Laboratory data

SiC (ceramic, β, cubic) was studied experimentally, and its Vickers hardness equals 3340 kgf/mm².